Experimental results

[measured] FeSi2 (load 50 g): microindentation hardness = 1074 kgf/mm²
[measured] V74.9La0.1Si25 (Pm-3n, Cr3Si type, solid solution saturated at 800 C): microindentation hardness = 1500 kgf/mm²
[measured] Pd5B2: microindentation hardness = 595 kgf/mm²
[measured] Al: microindentation hardness = 19 kgf/mm²
[measured] TiC (Fm-3m, B1): microindentation hardness = 2900 kgf/mm²
[measured] GaAs (load 50 g, extrapolated to crack-free impressions): microindentation hardness = 666.1 kgf/mm²
[measured] Cu2SnTe3 (ZnS type, usually 50 g load): microindentation hardness = 201 kgf/mm²
[measured] Mo (along [100]): microindentation hardness = 157 kgf/mm²
[measured] AgInSe2: microindentation hardness = 230 kgf/mm²
[measured] TaC0.85 (load 50 g): microindentation hardness = 2380 kgf/mm²
[measured] AsSe4 (amorphous): microindentation hardness = 87 kgf/mm²
[measured] CuInTe2 (I-42d, polycrystal, chalcopyrite): microindentation hardness = 210 kgf/mm²